Reported measurements

Experiments find that Pb2SiS4 (monoclinic) has a unit cell of b = 6.65 Å.

Experiments find that Ti5Si3 (P63/mcm, Mn5Si3 type) has a unit cell of a = 7.448 Å.

Experiments find that Cr2CuO4 (tetragonal spinel, pseudocubic spinel cell, 298 K) has a unit cell of a = 8.532 Å, c = 7.788 Å.

Experiments find that FeMn(PO4)O (stanekite) has a unit cell of a = 11.844 Å, b = 12.662 Å, c = 9.989 Å.

Experiment gives I (A14) a unit cell of a = 4.807 Å, b = 7.26 Å, c = 9.791 Å.

Experiments find that Pu (Im-3m, ε (bcc), high-temperature phase, above 483 C) has a unit cell of a = 3.634 Å.

Experiment gives SiO2 (powder, quartz) a unit cell of a = 4.911 Å.

Experiments find that Po (Pm-3m, α-Po) has a unit cell of a = 3.366 Å.

Experiments find that Al2SiO5 (andalusite) has a unit cell of a = 7.79 Å, b = 7.9 Å, c = 5.55 Å.

Experiments find that (NH4)2MnBr2Cl2 (I4/mmm, powder, K2NiF4 type) has a unit cell of a = 5.055 Å, c = 16.83 Å.

Experiment gives Ho5Co6Sn18 (I41/acd, polycrystal, Tb5Rh6Sn18 type, 583 K) a unit cell of a = 13.618 Å, c = 27.211 Å.

Experiment gives PrCo4B (P6/mmm, CeCo4B type, 298 K) a unit cell of c = 6.88 Å.